compound & method & standard entropy [J/(mol K)] \\
\hline
MgSe (Fm-3m, rock salt, 298 K) & experiment & 63 \\
EuCl3 (298 K) & experiment & 144 \\
HfF4 (298 K) & experiment & 113 \\
Li2SO4 (298 K) & experiment & 114 \\
MgI2 (298 K) & experiment & 130 \\
CaMgSi2O6 (C2/c, 298 K) & experiment & 142 \\
UOCl (298 K) & experiment & 102 \\
Ag2O (298 K) & experiment & 122 \\
SrHfO3 (monoclinic, 298 K) & experiment & 113 \\
KF (cubic) & experiment & 67 \\
Na2TiO3 (298 K) & experiment & 122 \\
Ti (hcp, 298 K) & experiment & 31 \\
FeO (wustite, 298 K) & experiment & 59 \\
Ga2O3 (298 K) & experiment & 85 \\
Ag2ZnGeS4 (298 K) & experiment & 336 \\
K2S2O7 (298 K) & experiment & 255 \\
UO3 (298 K) & experiment & 99 \\
KOH (crII, 298.15 K) & experiment & 79 \\
SnTe (cubic, 298 K) & experiment & 99 \\
Ca(OH)2 (298 K) & experiment & 83 \\
CaMgSi2O6 (clinodiopside, 298 K) & experiment & 143 \\
Mg (298.15 K) & experiment & 33 \\
EuS (Fm-3m, rock-salt, 298 K) & experiment & 96 \\
Li (Im-3m, Na type (bcc), 298 K) & experiment & 29 \\